Laboratory data

formula & method & density [g/cm³] \\
\hline
CsBa2I5 (P21/c, Eu-doped) & experiment & 4.8 \\
Ag1.1Hg0.9 (P63/mmc, schachnerite, calculated from X-ray cell) & experiment & 14 \\
Ce2S3 (I-43d, Th3P4 type) & experiment & 5.2 \\
InCeTe3 (hexagonal) & experiment & 7 \\
Co & experiment & 9 \\
Cd(OH)2 (298 K) & experiment & 4.8 \\
PuU (powder, zeta, 58 atoms per cell, 298 K) & experiment & 19 \\
Se (monoclinic) & experiment & 4.5 \\
Pb22Sb26S61 (launayite, calculated from X-ray cell) & experiment & 5.8 \\
MgMnF6 (R-3, LiSbF6 type) & experiment & 3.4 \\
LiCl (298 K) & experiment & 2.1 \\
Yb & experiment & 7 \\
NbO & experiment & 7.3 \\
RhBi & experiment & 12 \\
BaMnF4 (Cmc21, orthorhombic) & experiment & 4.7 \\
LuAlO3 & experiment & 8.3 \\